compound & method & Néel temperature [K] \\
\hline
EuSe (paramagnetic to four-sublattice AF-I phase) & experiment & 4.6 \\
UNiSn (first-order transition) & experiment & 43 \\